Experimental results

## CuRh2S4 (Fd-3m, spinel)
Measured results
superconducting temperature: 4.3 K

## YBa4Cu5O11 (maximum Tc, oxygen content 11-δ)
Measured results
superconducting temperature: 91 K

## Pb0.8Sn0.2Mo6S8 (polycrystal, onset, hot isostatically pressed at 950 C and 250 MPa, probably oxygen contaminated)
Measured results
superconducting temperature: 13 K

## Be (film, approximate, thin film)
Measured results
superconducting temperature: 8.4 K

## Rb2KC60 (fcc, diamagnetic onset)
Measured results
superconducting temperature: 27 K

## LaMo6S8 (Chevrel)
Measured results
superconducting temperature: 7 K

## TiN (Fm-3m, powder, B1)
Measured results
superconducting temperature: 5 K

## CeCoIn5
Measured results
superconducting temperature: 2.2 K